Measured properties

| composition | work function [eV], experimental |
|---|---|
| CeO2 (apparent, from Richardson plot) | 2.7 |
| Nb (Richardson value) | 4.19 |
| W ((221) face) | 4.37 |
| Pr | 2.7 |
| Sc2O3 (apparent, from Richardson plot above 1700 K) | 3.66 |
| Al | 4.41 |
| Ag (polycrystal, fcc, mean of 12 measurements) | 4.34 |
| YbB6 (Richardson work function) | 3.13 |
| W (atomically clean surface) | 4.54 |
| Cu (Fm-3m, polycrystal, fcc) | 4.4 |
| Cu (approximate) | 4.48 |
| Cr (Im-3m, A2 (bcc)) | 4.47 |